Reported measurements

As measured, FeOOH (α, for Fe, 300 K) is found to have a hyperfine field of 38.4 T.
As measured, Fe0.64Al0.16Si0.2 (powder, bcc disordered, mean of distribution, mechanically alloyed 24 h, nanocrystalline, for Fe) is found to have a hyperfine field of 17.9 T.
CeCo3.8Fe0.2B (6i site, second of two environments, for Co, 4.2 K) was studied experimentally, and its hyperfine field equals 1 T.
As measured, EuSe (ferromagnetically aligned state, for Eu) is found to have a hyperfine field of 32.8 T.
GdCo2 (for Co, 4.2 K) was studied experimentally, and its hyperfine field equals 6.13 T.
KNpO2CO3 (for Np, 4.2 K) was studied experimentally, and its hyperfine field equals 640 T.
Eu3Fe5O12 (garnet, second of two Eu3+ sites, for Eu) was studied experimentally, and its hyperfine field equals 57 T.
ZnFe2O4 (Fd-3m, spinel, B site, extrapolated to 0 K, for Fe, 0 K) was studied experimentally, and its hyperfine field equals 51.5 T.
As measured, FeV2O4 (spinel, A site, low-temperature tetragonal phase, for Fe, 18 K) is found to have a hyperfine field of 8.3 T.
As measured, Y2Fe14B (8j1 site, for Fe, 4.2 K) is found to have a hyperfine field of 32.1 T.
Gd2Co7B3 (Gd 1b site, for Gd, 4.2 K) was studied experimentally, and its hyperfine field equals 7.2 T.
Fe2O3 (R-3c, hematite, antiferromagnetic state, for Fe, 4.2 K) was studied experimentally, and its hyperfine field equals 54.2 T.
As measured, Fe0.53Ni0.47 (fcc, average over disordered alloy, approximate, for Fe, 298 K) is found to have a hyperfine field of 31 T.
As measured, Gd(Fe0.83Al0.17)12 (I4/mmm, ThMn12 type, average over sites, as melt-spun, for Fe, 298 K) is found to have a hyperfine field of 20.9 T.
Fe3S4 (thiospinel, octahedral site, for Fe, 298 K) was studied experimentally, and its hyperfine field equals 31 T.
Fe2SiO4 (Pnma, fayalite, low temperature, smaller-field of two Fe sites (M1, M2), for Fe) was studied experimentally, and its hyperfine field equals 15 T.